{"formula": "Al2SiO5 (Pnnm, at 589 nm, andalusite, least principal value)", "source": "lab-measured", "refractive index": 1.63}
{"formula": "RbTiOPO4 (at 610.4 nm, least principal value, 298 K)", "source": "lab-measured", "refractive index": 1.793}
{"formula": "NH4In(SO4)2(H2O)12 (at 656 nm, alum, 290 to 294 K)", "source": "lab-measured", "refractive index": 1.4635}
{"formula": "Al2O3 (at 58.4 nm)", "source": "lab-measured", "refractive index": 0.74}